Laboratory data

## (Pb0.855Nd0.11)(Ti0.94Mn0.02In0.04)O3 (ceramic, poled, 298 K)
Measured results
piezoelectric coefficient e31: 2 C/m²

## LiNbO3
Measured results
piezoelectric coefficient e31: 0.31 C/m²